composition	effective paramagnetic moment (experimental) [μB]
Nd (α, paramagnetic state, for Nd, 298 K)	3.45
GdB4 (powder, for Gd)	7.98
Al70Ta10Fe20 (icosahedral quasicrystal, rapidly quenched, from low-temperature Curie-like behaviour, for Fe)	0.48
Co(NH4)2(SO4)2(H2O)6 (Tutton salt, for Co, along principal axis 1, 296 K)	5.25
YMn6Ge6 (for Mn)	3
Er2O2Bi (I4/mmm, ThCr2Si2 type, for Er)	9.9
Ho2O3 (for Ho, 673 K)	10.09
Ho (metal, paramagnetic state, for Ho)	11.2
Eu2In (Pnma, Co2Si type, for Eu)	8.5
UAl2 (Fd-3m, MgCu2 type, for U)	3.2
YBaFe4O7 (cubic 114 ferrite, oxygen content 7-delta, for Fe)	4.88
MnS2 (Pa-3, for Mn)	6.3
Cs2V(SO4)2(H2O)6 (Tutton salt, temperature independent, for V)	3.77
CuSO4(H2O)5 (independent of temperature, for Cu)	1.95
VCl2(H2O)4 (for V, 196 K)	3.84
Dy0.2Ho0.8Al2 (average per rare-earth atom)	10.6